Measured properties

According to lab measurements, YAl3 (R-3m, BaPb3 type) has a unit cell of a = 6.2 Å, c = 21.18 Å.
According to lab measurements, KCl (Fm-3m, NaCl type, 298 K) has a unit cell of a = 6.3 Å.
In the laboratory, (Cu0.5C0.5)Ba2Ca3Cu4O11 (P4/mmm, oxygen content 11+δ) shows a unit cell of a = 3.85 Å, c = 17.93 Å.
According to lab measurements, LiNbO2F (powder, hexagonal) has a unit cell of a = 5.15 Å, c = 13.87 Å.
According to lab measurements, CaMg0.67Fe0.33(CO3)2 (ankerite) has a unit cell of a = 4.82 Å, c = 16.1 Å.
In the laboratory, InPF6 (cubic) shows a unit cell of a = 8.07 Å.
In the laboratory, Fe4SiO5(OH)4 (cronstedtite) shows a unit cell of a = 5.49 Å, b = 9.52 Å.
According to lab measurements, PbI2 (β, hexagonal) has a unit cell of a = 4.54 Å.
In the laboratory, Li3Ni2SbO6 shows a unit cell of a = 5.18 Å, b = 8.97 Å, c = 5.16 Å.
According to lab measurements, Nb3Sn (Pm-3n, A15, annealed 20-100 h at 1273 K) has a unit cell of a = 5.29 Å.
According to lab measurements, Rb (Im-3m, bcc, 292 K) has a unit cell of a = 5.71 Å.
In the laboratory, LiZn (δ'', cF16) shows a unit cell of a = 6.22 Å.
According to lab measurements, VC0.89 (Fm-3m, B1, quenched, disordered, 298 K) has a unit cell of a = 4.17 Å.
In the laboratory, Pt (291 K) shows a unit cell of a = 3.92 Å.
In the laboratory, RuSi (cubic, T^4) shows a unit cell of a = 4.7 Å.
In the laboratory, TlI3 (300 K) shows a unit cell of a = 10.6 Å, b = 6.42 Å, c = 9.44 Å.
In the laboratory, SrMnO3 (P63/mmc, powder, hexagonal) shows a unit cell of a = 5.47 Å, c = 9.11 Å.
According to lab measurements, Tl2HgGeSe4 (tetragonal) has a unit cell of a = 7.99 Å, c = 6.76 Å.
In the laboratory, BaZr0.9Y0.1O3 (cubic perovskite, oxygen-deficient O3-y, 298 K) shows a unit cell of a = 4.2 Å.
According to lab measurements, K3ZrF7 (powder, cubic) has a unit cell of a = 8.95 Å.
According to lab measurements, UPb (face-centered tetragonal, 4-atom face-centered tetragonal cell) has a unit cell of a = 4.58 Å, c = 5.26 Å.
According to lab measurements, Mg2(CO3)(OH)2(H2O)3 (artinite) has a unit cell of a = 16.54 Å, b = 3.14 Å, c = 6.18 Å.
According to lab measurements, Hf5Ga3 (P63/mcm, Si3Mn5 type) has a unit cell of c = 5.69 Å.
According to lab measurements, Rh2O3 (high-pressure orthorhombic, Pbna setting) has a unit cell of a = 5.17 Å, b = 5.38 Å, c = 7.24 Å.